Laboratory data

| formula | formation enthalpy [kcal/mol], lab-measured |
|---|---|
| Co2Si (298 K) | -28 |
| Ca3Sb2 (298 K) | -174 |
| SrO (298 K) | -140.5 |
| SrTiO3 (298 K) | -400.9 |